According to lab measurements, TiO2 (P42/mnm, rutile, bulk, 1073 K) has a thermal conductivity of 3.4 W/(m K).
According to lab measurements, Pd (annealed) has a thermal conductivity of 70 W/(m K).
In the laboratory, Nb2C (hcp, 296 K) shows a thermal conductivity of 17 W/(m K).
According to lab measurements, Ni (293 K) has a thermal conductivity of 81 W/(m K).
In the laboratory, Cd (273 K) shows a thermal conductivity of 97.55 W/(m K).
In the laboratory, TaC (ceramic, hot-pressed or sintered, 298 K) shows a thermal conductivity of 22.2 W/(m K).
In the laboratory, Cu (approximate rounded value, 1300 K) shows a thermal conductivity of 350 W/(m K).
In the laboratory, Na (at 0 or 20 C, 293 K) shows a thermal conductivity of 138 W/(m K).
In the laboratory, Mo (194.7 to 373 K) shows a thermal conductivity of 137 W/(m K).
According to lab measurements, Ti3GeC2 (298 K) has a thermal conductivity of 38 W/(m K).
According to lab measurements, H2O (ice, approximate) has a thermal conductivity of 2.2 W/(m K).
According to lab measurements, Cu (typical value, 298 K) has a thermal conductivity of 393.71 W/(m K).
In the laboratory, LiB3O5 (Pna21) shows a thermal conductivity of 3.5 W/(m K).
In the laboratory, Hg (polycrystal, solid, 80 K) shows a thermal conductivity of 33 W/(m K).
In the laboratory, Y3Fe5O12 (garnet, 300 K) shows a thermal conductivity of 7.4 W/(m K).
In the laboratory, Fe (Im-3m, bcc, 298 K) shows a thermal conductivity of 75 W/(m K).
In the laboratory, V (bcc) shows a thermal conductivity of 35.1 W/(m K).
According to lab measurements, Y2O3 (ceramic, approximate typical value, dense, fine-grained, 773 K) has a thermal conductivity of 5 W/(m K).
In the laboratory, MgO (ceramic, approximate typical value) shows a thermal conductivity of 37 W/(m K).
According to lab measurements, KMg3(AlSi3O10)(OH)2 (phlogopite, typical value, natural mica, along normal to layers, 873.2 K) has a thermal conductivity of 0.3 W/(m K).
According to lab measurements, Rb (273 K) has a thermal conductivity of 58.3 W/(m K).
In the laboratory, Ni0.889Cr0.111 (nominal binary alloy, composition converted from weight %, 293 K) shows a thermal conductivity of 17.4 W/(m K).
According to lab measurements, Ni (approximate) has a thermal conductivity of 92 W/(m K).
According to lab measurements, Cu (pure, soft drawn, 173 K) has a thermal conductivity of 408 W/(m K).